| composition | core-level binding energy [eV], measured |
|---|---|
| Bi2WO6 (powder, 4f5/2, C 1s at 284.8 eV, for W) | 37.6 |
| UO3 (γ, 4f7/2, for U) | 381.9 |
| YBa2Cu3O7 (powder, 3d3/2, surface contaminated, for Y) | 159.1 |
| CsI (4d5/2, for Cs) | 76.9 |
| Sr3(VO4)2 (powder, O 1s, for O) | 529.5 |
| Re (4f7/2, for Re) | 40.5 |
| BaTiO3 (2p1/2, O 1s set at 531.0 eV, for Ti) | 465.6 |
| Li2SiO3 (O 1s, non-bridging oxygen, crystalline, C 1s at 284.8 eV, for O) | 530.8 |